Laboratory data

- Sr2SiS4 (monoclinic): density (experimental) 3.23 g/cm³